Experimental results

When Pt0.9Ir0.1 (alloy wire) is measured, the resistivity is 24 μΩ cm.